| formula | elastic constant C11 [GPa], measured |
|---|---|
| Bi12GeO20 (I23, 300 K) | 128.48 |
| KY(WO4)2 (dielectric axes frame, X=Nm, Y=Ng, Z=Np) | 202.2 |
| Bi (trigonal, 295 K) | 63.7 |
| Mg2Ge (adiabatic, 298 K) | 118 |
| Al2O3 (sapphire, 293 K) | 495 |
| Ge (cubic, 298 K) | 128.35 |
| MoS2 (layered hexagonal) | 238 |
| W (Im-3m, bcc) | 522 |
| LiBr (Fm-3m, NaCl structure, adiabatic, 298 K) | 39.37 |
| Si3N4 (ceramic, β, single-crystal constants from X-ray elastic constants via Kröner model, pressureless sintered) | 410 |
| CdS (greenockite, constant electric field, 298 K) | 83.1 |
| MgO (296 K) | 296.47 |
| Pb (Fm-3m, fcc, adiabatic, approximate, 298 K) | 48.1 |
| RbI | 25.85 |
| Ge (Fd-3m, diamond) | 129.2 |
| Si (Fd-3m, diamond, 298 K) | 165.77 |